Band gap
- CaHg5: 0 eV
- calcium bismuth titanate (CaBi4Ti4O15): 3.36 eV